Values from experiment

[measured] SiO2 (liquid metal, with Ni): work of adhesion = 1 J/m²
[measured] Al2O3 (solid metal, in H2, with Ni, 1273 K): work of adhesion = 0.65 J/m²
[measured] Al2O3 (R-3c, (0001) face, α, liquid metal, in Ar + H2, with Fe): work of adhesion = 1.6 J/m²
[measured] MgO ((110) face, liquid metal, from contact angle, with Pb, 873 K): work of adhesion = 0.014 J/m²
[measured] ZrO2 (liquid metal, with Co): work of adhesion = 0.95 J/m²
[measured] MgO ((001) face, thick Ag film, with Ag): work of adhesion = 0.45 J/m²
[measured] NbB2 (liquid metal, with Co): work of adhesion = 3.5 J/m²
[measured] TiO2 (liquid metal, with Ni): work of adhesion = 1.8 J/m²
[measured] SiC (liquid metal, with Ga, 1073 K): work of adhesion = 0.35 J/m²
[measured] C (Fd-3m, diamond, liquid metal, with Sn, 1173 K): work of adhesion = 0.2 J/m²
[measured] B4C (liquid metal, nonreactive, with Cu, 1373 K): work of adhesion = 0.38 J/m²
[measured] Al2O3 (sapphire, liquid metal, corrected to 1500 C, with Ni0.9918Al0.0082, 1773 K): work of adhesion = 1.5 J/m²
[measured] BN (hexagonal, liquid metal, with In, 1273 K): work of adhesion = 0.12 J/m²
[measured] SiO2 (liquid Si, in Ar, with Si, 1723 K): work of adhesion = 0.87 J/m²
[measured] C (Fd-3m, diamond, liquid metal, with Ge, 1273 K): work of adhesion = 0.39 J/m²
[measured] C (diamond, liquid alloy, with Au0.95Ta0.05, 1423 K): work of adhesion = 2.2 J/m²